Ba (sublimation enthalpy at 25 C, 298 K) was studied experimentally, and its cohesive energy equals 178 kJ/mol. As measured, Sm (enthalpy of sublimation) is found to have a cohesive energy of 207 kJ/mol. LiBr (298 K) was studied experimentally, and its cohesive energy equals 622.48 kJ/mol. Li (sublimation enthalpy) was studied experimentally, and its cohesive energy equals 160.7 kJ/mol. K (sublimation enthalpy at 25 C, 298 K) was studied experimentally, and its cohesive energy equals 90 kJ/mol. CaSe (atomisation enthalpy at 298 K, 298.15 K) was studied experimentally, and its cohesive energy equals 830 kJ/mol. As measured, Fe (sublimation energy at 298 K, 298 K) is found to have a cohesive energy of 416 kJ/mol. As measured, Mg (sublimation enthalpy) is found to have a cohesive energy of 150 kJ/mol.